Measured properties

Experiments find that Ba0.98La0.01333TiO3 (powder, tetragonal) has a unit cell of a = 3.995 Å, c = 4.017 Å. Experiment gives La2CuO4 (orthorhombic distorted K2NiF4 type) a unit cell of c = 13.17 Å. Experiments find that GeS (orthorhombic) has a unit cell of a = 10.4 Å, b = 3.65 Å, c = 4.3 Å. Experiments find that Mn4Si7 (P-4c2, tetragonal) has a unit cell of a = 5.526 Å, c = 17.516 Å. Experiments find that PaBr5 (orthorhombic) has a unit cell of a = 7.25 Å, b = 12.12 Å, c = 9.13 Å. Experiments find that NbO0.05F2.9 (Pm-3m, cubic ReO3 structure, oxygen content approximate) has a unit cell of a = 3.895 Å. Experiment gives Y2(CO3)3(H2O)2 (orthorhombic) a unit cell of a = 6.08 Å, b = 9.17 Å, c = 15.12 Å. Experiments find that VH0.94 (tetragonal) has a unit cell of a = 3.02 Å, c = 3.36 Å.